Task: give the experimental result for NaZnAs (cubic fluorite-like).
Answer: unit cell a = 5.91 Å

Task: give the experimental result for GdScO3 (film, epitaxial film).
Answer: unit cell c = 7.88 Å